Experimental results

PbTiO3 (film, approximate, polycrystalline sputtered film on Pt, 298 K) | experimental | static permittivity 200
BN (ceramic, hexagonal, hot-pressed, at 10 MHz, field parallel to pressing direction, 673 K) | experimental | static permittivity 4.3
BN (film, hexagonal, CVD film, at 1 MHz, 293 K) | experimental | static permittivity 3.5
NH4H2PO4 (low frequency (audio or lower), in the basal plane) | experimental | static permittivity 56
AlN (hexagonal) | experimental | static permittivity 8.5
LiGaO2 (mm2, constant strain, along c) | experimental | static permittivity 8.5
Pb(Mg0.1933Nb0.3867Ti0.42)O3 (free (constant stress), along poling direction) | experimental | static permittivity 660
Ba3Zn0.9Nb1.8Ga0.15Ta0.15O9 (ceramic, microwave frequency) | experimental | static permittivity 37
ZnS (F-43m, sphalerite) | experimental | static permittivity 8
SiO2 (at 30 MHz, one of two values, 293 K) | experimental | static permittivity 4.27
Na2WO4 (ceramic, microwave frequency, cold sintered, optimised sintering and heat treatment) | experimental | static permittivity 5.7
CaCO3 (calcite, in the basal plane) | experimental | static permittivity 8.54
Ca0.5Sr0.5Ti0.5(Mg0.3333Nb0.6667)0.5O3 (ceramic, microwave frequency) | experimental | static permittivity 60
La3Ga5SiO14 (at 6.9 GHz, in the basal plane, 300 K) | experimental | static permittivity 18.15
SiC (6H, from infrared, along c, 298 K) | experimental | static permittivity 10.03
CaMgSi2O6 (C2/c, ceramic, monoclinic C2/c, at 8-12 GHz, corrected for porosity) | experimental | static permittivity 8.3